Some typical values of the band-gap energy are 0 eV for UPt4Ir, 0 eV for PtBiTe, 0.64 eV for platinum(II) sulfide and 0 eV for lanthanum platinum borocarbide (LaPt2B2C).